Laboratory data

[experimental] HgTe: bulk modulus = 42.3 GPa